Measurements on CsGaSnS4 (β, cubic) yield a density of 3.747 g/cm³.
Measurements on NbSe2 (hexagonal, 298 K) yield a density of 6.3 g/cm³.
By experiment, one obtains for Pb7Sb8S19 (C2/c, heteromorphite, directly measured, natural mineral) a density of 5.73 g/cm³.
By experiment, one obtains for AgGaSe2 (I-42d, chalcopyrite, 298 K) a density of 5.7 g/cm³.
Measurements on NaSb(OH)6 (mopungite, tetragonal) yield a density of 3.22 g/cm³.
Measurements on Al2O3 (corundum, 293 K) yield a density of 3.97 g/cm³.
Measurements on BaCe(CO3)2F (huanghoite, natural mineral, Ce about half of the rare earths) yield a density of 4.58 g/cm³.
Measurements on PbCl(OH) (paralaurionite, monoclinic) yield a density of 6.1 g/cm³.